Experimental results

| formula | monoclinic angle β [°], measured |
|---|---|
| NH4B5O7(OH)2(H2O) (larderellite) | 96.75 |
| CaSO4(H2O)0.5 | 90.2 |